[measured] KZr2(PO4)3 (R-3c, to R3 structure, 298 K): transition pressure = 3.4 GPa
[measured] Dy (volume-collapse transition to low-symmetry high-pressure structure): transition pressure = 73 GPa
[measured] Dy (R-3m, polycrystal, distorted fcc (hR24), to monoclinic C2/m, on compression, 298 K): transition pressure = 82 GPa
[measured] ZnS (to black opaque phase, NaCl pressure scale): transition pressure = 15 GPa
[measured] Hf (P63/mmc, α, hcp (Mg type), to Hf-III, AlB2 type hP3, 298 K): transition pressure = 38 GPa
[measured] ZrMo2O8 (cubic, to high-pressure phase): transition pressure = 0.7 GPa
[measured] SmTe (Fm-3m, NaCl type, to CsCl type (coordination 6 to 8)): transition pressure = 13.5 GPa
[measured] Ca (oP4 (Ca-VI), to tP128 (Ca-VII), 298 K): transition pressure = 210 GPa
[measured] CaCO3 (CaCO3-II, to CaCO3-III, 298 K): transition pressure = 2.3 GPa
[measured] AgGaS2 (I-42d, chalcopyrite, to unidentified structure, 300 K): transition pressure = 4.2 GPa
[measured] Ca (Fm-3m, fcc (Ca-I), to bcc (Ca-II), 298 K): transition pressure = 20 GPa
[measured] Li2IrO3 (C2/m, α, to dimerized triclinic P-1, approximate): transition pressure = 3 GPa
[measured] Zn4Si2O7(OH)2(H2O) (hemimorphite, approximate, to unspecified high-pressure phase): transition pressure = 2.5 GPa
[measured] Ge2Sb2Te5 (fcc (metastable cubic), to amorphous, onset on compression, approximate; complete at 25 GPa, 298 K): transition pressure = 15 GPa
[measured] MgSO4(H2O)7 (third of three transitions, 298 K): transition pressure = 2.5 GPa
[measured] Cs (Im-3m, bcc, to fcc, approximate): transition pressure = 2.3 GPa
[measured] Nd (hR8-Pr type, to hP3-Nd, 298 K): transition pressure = 35 GPa
[measured] Fe0.72Pt0.28 (fcc, disordered alloy; magnetic transition, high-moment to low-moment state, not structural, 4.2 K): transition pressure = 4.2 GPa
[measured] KCl (Fm-3m, B1, to B2, plastic wave stress extrapolated to infinite sample thickness, 603 K): transition pressure = 2.1 GPa
[measured] EuS (Fm-3m, NaCl type, to CsCl structure, approximate): transition pressure = 21.5 GPa
[measured] NpBi (Fm-3m, NaCl type, to body-centred tetragonal): transition pressure = 8.5 GPa
[measured] SiO2 (β-quartz, to α-quartz, 1001 K): transition pressure = 0.6 GPa
[measured] Ti (under shock): transition pressure = 9.4 GPa
[measured] Pb0.99La0.01(Zr0.91Ti0.09)O3 (R3c, ceramic, rhombohedral ferroelectric R3c, to orthorhombic antiferroelectric Pnma, onset on increasing pressure, transformation incomplete, nominal composition, 250 K): transition pressure = 0.37 GPa
[measured] NaClO3 (between phases II and IV, 373 K): transition pressure = 3.0891 GPa
[measured] AgNO3 (III-IV transition, 473 K): transition pressure = 3.6481 GPa
[measured] CdAl2Se4 (I-4, defect chalcopyrite, to disordered NaCl-type structure): transition pressure = 9.1 GPa
[measured] KI (powder, low-pressure phase, to high-pressure phase, on compression, hydrostatic): transition pressure = 2.05 GPa
[measured] SiO2 (CaCl2 type, to seifertite (alpha-PbO2 type), no pressure medium, 2400 K): transition pressure = 121 GPa
[measured] MnO (Fm-3m, B1, to unidentified high-pressure phase, possibly B2-related; shock-heated to about 1000 C): transition pressure = 90 GPa
[measured] Cu2OSeO3 (to a lower-symmetry structure, first transition, approximate): transition pressure = 5.5 GPa
[measured] CuI (323 K): transition pressure = 1.36 GPa